Experimental results

compound & method & elastic constant C23 [GPa] \\
\hline
NH3SO3 (orthorhombic, 293 K) & experiment & 16.25 \\
Ba2NaNb5O15 (constant electric field) & experiment & 52 \\
Li2GeO3 (293 K) & experiment & 49 \\
Mg2SiO4 (wadsleyite (β)) & experiment & 105.14 \\
SrSO4 (celestine, 293 K) & experiment & 61.9 \\
Mg2SiO4 (forsterite (olivine), 298 K) & experiment & 73 \\